Measured properties

Measurements on Ba7.81Ga15.72Si29.83 (6.3e+21 carriers per cm³, 298 K) yield an electron mobility of 1.67 cm²/(V s). Measurements on InN (film, 1.7e+21 carriers per cm³, unintentionally doped, on sapphire, Hall) yield an electron mobility of 9.5 cm²/(V s). Measurements on SiC (P63mc, 4H, n-type, nitrogen concentration about 6e16 cm-3, in the basal plane, Hall, 300 K) yield an electron mobility of 700 cm²/(V s). By experiment, one obtains for ZnSe (2e+17 carriers per cm³, cubic, n-type, Al-doped, annealed in molten Zn, 298 K) an electron mobility of 400 cm²/(V s). By experiment, one obtains for CdGeAs2 (n-type, 1e16-1e18 cm-3) an electron mobility of 2500 cm²/(V s). Measurements on PtSb2 (n-type, heavily Te doped, Hall, 77 K) yield an electron mobility of 222 cm²/(V s). By experiment, one obtains for SiC (P63mc, 4H) an electron mobility of 1020 cm²/(V s). By experiment, one obtains for ZnO (film, Al-doped (target with 1 wt% Al2O3), sputtered in Ar/O2, vacuum annealed at 450 C) an electron mobility of 49 cm²/(V s). Measurements on Bi2S3 (Pnma, polycrystal, 3.4e+17 carriers per cm³, orthorhombic, n-type, doped with 0.5 wt% NbCl5, Hall, 298 K) yield an electron mobility of 90 cm²/(V s). Measurements on GaAs (F-43m, zincblende, Si-doped, 1e18 cm-3, 298 K) yield an electron mobility of 1500 cm²/(V s). By experiment, one obtains for CdO (Fm-3m, film, 2e+21 carriers per cm³, rock salt, n-type, polycrystalline, sprayed on seed layer, Hall, 298 K) an electron mobility of 34 cm²/(V s). By experiment, one obtains for CdSnP2 (I-42d, chalcopyrite, 300 K) an electron mobility of 2000 cm²/(V s). Measurements on PbTe (Fm-3m, cubic, 77 K) yield an electron mobility of 31600 cm²/(V s). Measurements on HgTe (298 K) yield an electron mobility of 25000 cm²/(V s). By experiment, one obtains for Sb2Se3 (298 K) an electron mobility of 100 cm²/(V s). Measurements on GaN (bulk, lightly n-type) yield an electron mobility of 900 cm²/(V s). By experiment, one obtains for CdS (298 K) an electron mobility of 300 cm²/(V s). Measurements on BaSnO3 (Sb-doped, highest value, degenerate, Hall, 2 K) yield an electron mobility of 90 cm²/(V s). By experiment, one obtains for In0.11Ga0.89N (film, 3e+16 carriers per cm³, in the basal plane, Hall, 300 K) an electron mobility of 268 cm²/(V s). By experiment, one obtains for KNbO3 (intrinsic band mobility, along b) an electron mobility of 1 cm²/(V s). Measurements on Cd2SnO4 (film, 2e+21 carriers per cm³, RF sputtered film) yield an electron mobility of 30 cm²/(V s). Measurements on SiC (6H, bulk) yield an electron mobility of 300 cm²/(V s). Measurements on ZnSe (F-43m, zincblende, 300 K) yield an electron mobility of 600 cm²/(V s). By experiment, one obtains for Hg0.79Cd0.21Te (film, 7.5e+14 carriers per cm³, n-type, Hg-annealed epilayer, Hall, 77 K) an electron mobility of 92000 cm²/(V s).